As measured, La (298 K) is found to have a density of 6.162 g/cm³.

Zr4Si (P63/mmc, D0_19) was studied experimentally, and its density equals 6.04 g/cm³.

As measured, ZnAl6(PO4)4(OH)8(H2O)4 (faustite, calculated from X-ray cell) is found to have a density of 2.929 g/cm³.

PbFe2(AsO4)2(OH)2 (Cccm, carminite, X-ray density from cell) was studied experimentally, and its density equals 5.46 g/cm³.